## K1.65(NH4)0.35SO4 (at 589 nm, taylorite (NH4-arcanite), approximate composition, greatest principal value)
Measured results
refractive index: 1.5062

## AlAsO4(H2O)2 (Pbca, at 589 nm, mansfieldite, second sample, biaxial positive, greatest principal value)
Measured results
refractive index: 1.642

## Bi2O3 (at 580 nm, thin-film databook value)
Measured results
refractive index: 2.48

## GaP (optical region)
Measured results
refractive index: 3.2